Q: What transverse speed of sound has been measured for LiF (Fm-3m, polycrystal, rock salt)?
A: 4.31 km/s.

Q: What transverse speed of sound has been measured for Pb?
A: 0.8 km/s.

Q: What transverse speed of sound has been measured for Ca3Al2(SiO4)3 (Ia-3d, grossular (garnet))?
A: 5.43 km/s.

Task: give the experimental result for NaI (polarised along [1-10], along [110], 293 K).
Answer: transverse speed of sound 1.73 km/s

Task: give the experimental result for Pb0.71Sn0.29Te (Fm-3m, NaCl type, polarised along [1-10], along [110], 298 K).
Answer: transverse speed of sound 2.6 km/s

Task: give the experimental result for KAlSi3O8 (K-feldspar, isotropic average).
Answer: transverse speed of sound 3.05 km/s

Task: give the experimental result for Si (approximate).
Answer: transverse speed of sound 5.84 km/s

Task: give the experimental result for Bi12GeO20 (one of the two shear modes, along [110]).
Answer: transverse speed of sound 1.77 km/s

Task: give the experimental result for CaAl2Si2O8 (anorthite, fastest shear wave, along [011]).
Answer: transverse speed of sound 4.96 km/s

Task: give the experimental result for RbCoF3 (Pm-3m, perovskite (cubic), Hill average from single-crystal constants, 295 K).
Answer: transverse speed of sound 2.888 km/s

Task: give the experimental result for RbCl (Fm-3m, rock salt, Hill average from single-crystal stiffnesses, 295 K).
Answer: transverse speed of sound 1.643 km/s

Q: What transverse speed of sound has been measured for Si (Fd-3m, diamond, fast transverse mode, along [110])?
A: 5.84 km/s.

Task: give the experimental result for PbF2 (Fm-3m, fluorite, Hill average of single-crystal elastic constants, 300 K).
Answer: transverse speed of sound 1.717 km/s

Task: give the experimental result for MnGeO3 (R-3, polycrystal, ilmenite structure).
Answer: transverse speed of sound 3.61 km/s

Task: give the experimental result for Mg (hcp).
Answer: transverse speed of sound 3.151 km/s

Task: give the experimental result for V (quasi-isotropic, 298 K).
Answer: transverse speed of sound 2.806 km/s

Q: What transverse speed of sound has been measured for LiCl (Fm-3m, rock salt, Hill average of single-crystal constants, 300 K)?
A: 3.108 km/s.

Task: give the experimental result for Be.
Answer: transverse speed of sound 8.89 km/s

Task: give the experimental result for Al2O3 (R-3c, fast shear, along [11-20], 300 K).
Answer: transverse speed of sound 6.69 km/s

Q: What transverse speed of sound has been measured for Mg0.85Fe0.15SiO3 (orthopyroxene, displacement along [001], along [110])?
A: 4.893 km/s.

Q: What transverse speed of sound has been measured for H2O (polycrystal, ice, 273 K)?
A: 1.99 km/s.

Q: What transverse speed of sound has been measured for TlCdF3 (Pm-3m, cubic perovskite, Hill average of single-crystal elastic constants, 298 K)?
A: 1.756 km/s.

Task: give the experimental result for ZnS (F-43m, zincblende, TA1 branch, along [110]).
Answer: transverse speed of sound 2.14 km/s

Q: What transverse speed of sound has been measured for LiH (polycrystal, 7Li isotope, 298 K)?
A: 6.75 km/s.